As measured, K2SO4 (298 K) is found to have a formation enthalpy of -344.3 kcal/mol.